Values from experiment

Ni (approximate, magnetically ordered state) by measurement -> saturation moment per atom 0.6 μB